Reported measurements

composition	bond length (experimental) [Å]
Ag2Se (film, α, low-temperature, oP12, for Ag-Se)	2.53